Values from experiment

By experiment, one obtains for Al2O3 (R-3c, corundum (ruby), ruby, about 0.05% Cr) a density of 3.98 g/cm³.

Measurements on Pa2O5 (cubic, fluorite-related) yield a density of 11.14 g/cm³.

By experiment, one obtains for NaCa2Si4O10F (P-1, agrellite, from unit cell) a density of 2.887 g/cm³.

By experiment, one obtains for MgAl2O4 (spinel, before irradiation, 298 K) a density of 3.6 g/cm³.

Measurements on SnF2 (C2/c, monoclinic, 293 K) yield a density of 4.8749 g/cm³.

Measurements on BaCO3 (witherite, pigment, specific gravity) yield a density of 4.3 g/cm³.

By experiment, one obtains for BeCl2 (298 K) a density of 1.9 g/cm³.

Measurements on BN (F-43m, zincblende, theoretical (X-ray) density) yield a density of 3.48 g/cm³.

Measurements on Br2 (solid) yield a density of 4.05 g/cm³.

Measurements on Cd (P63/mmc, hcp, 293 K) yield a density of 8.64 g/cm³.

By experiment, one obtains for MnB4 (monoclinic, theoretical density) a density of 4.45 g/cm³.

By experiment, one obtains for CaZrAl9O15(BO3) (painite) a density of 4.01 g/cm³.